Experimental results

| formula | ferroelectric Curie temperature [°C], experimental |
|---|---|
| Ba0.95Bi0.025K0.025TiO3 (ceramic, doped with 0.1 wt% Mn) | 168 |
| Bi0.70Ba0.30Fe0.65Ti0.325Zn0.025O3 (ceramic, perovskite, doped with 1 mol% MnO2) | 529 |
| Sr0.92Gd0.053Bi4Ti4O15 (ceramic, with 0.2 wt% Cr2O3 added) | 555 |
| NaBa5TiNb9O30 (tungsten-bronze type, ferroelectricity marked uncertain) | 414 |
| Ba0.98Ca0.02Ti0.94Sn0.06O3 (orthorhombic, with 0.1 wt% HfO2 added) | 80 |
| LiNbO3 (R3c, congruent composition, Li/Nb = 0.944) | 1140 |